In the laboratory, SiO2 (amorphous, at 213.9 nm, fused silica, relative to air) shows a refractive index of 1.5343.

According to lab measurements, NH4NO3 (solid, middle principal value) has a refractive index of 1.605.

According to lab measurements, MnF2 (at 589 nm, tetragonal, along c) has a refractive index of 1.501.

In the laboratory, NiSO4(H2O)6 (at 589 nm, retgersite, along c) shows a refractive index of 1.4873.